## (NH4)2TeBr6 (against 125I/Cu, for Te, 80 K)
Measured results
isomer shift: 1.7 mm/s

## UCu5Sn (powder, relative to BaSnO3 source, for Sn, 78 K)
Measured results
isomer shift: 1.6 mm/s

## AgCrSnS4 (relative to BaSnO3 source, for Sn)
Measured results
isomer shift: 1.3 mm/s

## (Ca0.98Na0.03)(Mg0.68Al0.16Fe0.10Ti0.04)(Si1.77Al0.23)O6 (C2/c, powder, diopside, Fe3+, against alpha-Fe, for Fe, 225 K)
Measured results
isomer shift: 0.41 mm/s

## TmFe4B (against alpha-Fe, 6i site, 3 B neighbours, for Fe, 300 K)
Measured results
isomer shift: -0.2 mm/s

## SnS (herzenbergite, against SnO2; Sn2+, for Sn, 298 K)
Measured results
isomer shift: 3.2 mm/s

## CaTi0.9Fe0.1SiO5 (titanite, against Fe metal; tetrahedral Fe3+, 14% of area, for Fe, 298 K)
Measured results
isomer shift: 0.21 mm/s

## Zn0.45Fe2.55O4 (powder, spinel, relative to alpha-Fe at room temperature, tetrahedral A site, for Fe, 298 K)
Measured results
isomer shift: 0.28 mm/s

## BaH4TeO6 (vs 125I/Cu source, for Te, 80 K)
Measured results
isomer shift: -0.87 mm/s

## EuF2 (relative to EuF3, for Eu, 300 K)
Measured results
isomer shift: -15 mm/s

## Cs2(AuBr2)(AuI4) (powder, Au(III) site; reference stated as -1.276 mm/s shift relative to alpha-Fe, for Au, 16 K)
Measured results
isomer shift: 1.7 mm/s

## SnF4 (relative to alpha-Sn, for Sn, 80 K)
Measured results
isomer shift: -2.4 mm/s

## SnO (romarchite, against SnO2; Sn2+, for Sn, 298 K)
Measured results
isomer shift: 2.6 mm/s

## YFeO3 (relative to Fe metal, for Fe, 293 K)
Measured results
isomer shift: 0.3 mm/s

## AgGaTe2 (against ZnTe source, for Te)
Measured results
isomer shift: 0 mm/s

## SnS2 (against BaSnO3 at room temperature, sample at liquid nitrogen temperature, for Sn)
Measured results
isomer shift: 1.1 mm/s

## CaFeO3 (orthorhombic perovskite, relative to alpha-Fe, for Fe, 298 K)
Measured results
isomer shift: 0.07 mm/s

## MgFeSiO4 (Pnma, powder, olivine, Fe2+ at M2, against alpha-Fe at room temperature, annealed at 500 C, for Fe, 573 K)
Measured results
isomer shift: 0.98 mm/s

## BaFe12O19 (bipyramidal site, relative to alpha-Fe, for Fe)
Measured results
isomer shift: 0.41 mm/s

## Na2MgFeF7 (powder, relative to alpha-Fe at room temperature, for Fe, 298 K)
Measured results
isomer shift: 0.43 mm/s

## Y3Al0.2Cr0.2Fe4.6O12 (Ia-3d, powder, garnet, against α-Fe at room temperature; tetrahedral (d) site, for Fe, 298 K)
Measured results
isomer shift: 0.11 mm/s

## Fe2SiO4 (Pnma, fayalite (olivine), Fe2+ at M1 site, relative to room-temperature alpha-Fe; natural, 97 mol% fayalite, for Fe, 546 K)
Measured results
isomer shift: 1 mm/s

## ICl (against 129Te source, for I, 77 K)
Measured results
isomer shift: 1.7 mm/s

## Fe2(SO4)3 (against stainless steel source at room temperature, for Fe, 298 K)
Measured results
isomer shift: 0.64 mm/s